Values from experiment

Experiment gives Mg2Al4Si4.91Ge0.09O18 (hexagonal cordierite (indialite structure), along c, 298 to 1083 K) a linear thermal expansion coefficient of -0.4 10⁻⁶/K.
Experiments find that LiAlSi2O6 (high-quartz type, along a, 293 to 1073 K) has a linear thermal expansion coefficient of 1 10⁻⁶/K.